Values from experiment

formula	reflectance (experimental) [%]
AgAsS2 (C2/c, at 580 nm, smithite, R1, lower polarised reflectance)	32.7
Cu5FeS4 (Pbca, at 540 nm, bornite)	21.1
Rh (film, at 600 nm, freshly evaporated)	79.7
Co0.54Al0.46 (Pm-3m, at 650 nm, CsCl structure, polished and annealed, hemispherical collection, 298 K)	53.1
Pb9As4S15 (R3m, at 400 nm, gratonite, R2, polished section)	37.8
Rh (visible light)	80
FeS2 (at 589 nm, pyrite, natural mineral)	55.4
UO2 (Fm-3m, at 420 nm, uraninite)	17
Pt (film, at 444 nm)	58.3
Ni (at 589 nm)	63.4
Ni (at 800 nm, thick layer)	70
Mg (at 9000 nm, polished)	93
Cu2FeSnS4 (at 420 nm, stannite, minimum)	20
C (P63/mmc, at 589 nm, graphite, in the basal plane)	18.1
Cu2Sb (P4/nmm, at 400 nm, cuprostibite, R1 of anisotropic polished section, natural mineral)	56
Ag4MnSb2S6 (P21/c, at 400 nm, samsonite, R2, higher value of anisotropic polished section)	37.6
Ag3SbS3 (R3c, at 640 nm, pyrargyrite, R1, lower of two polarised reflectances)	24.4
V7S8 (P3221, at 400 nm, eliopoulosite, extraordinary ray Re' of polished grain, not exactly along c; natural mineral with minor Ni, Fe, Co, Mo)	33.1
Fe7S8 (at 546 nm, pyrrhotite, monoclinic, R_o, lower principal reflectance)	34.8
ZnS (F-43m, at 580 nm, sphalerite, natural mineral)	16.4
Pd (at 4000 nm, polished, near-normal incidence)	88.1
NaFeS2(H2O)2 (C2/c, at 440 nm, erdite, R1, minimum of bireflectance)	6.6
FeS2 (Pa-3, at 400 nm, pyrite)	38.2
NiAs (at 580 nm, nickeline, R2, polarised maximum)	56